Reported measurements

formula, source, activation energy of diffusion [eV]
Ni (for Ni), experimental, 3
"GaP (component II, for Au, 1373 to 1523 K)", experimental, 2.4
"Ni0.67Cr0.33 (fcc, for Cr, 1223 to 1573 K)", experimental, 2.3
"ZnS (for S, 973 to 1163 K)", experimental, 3.4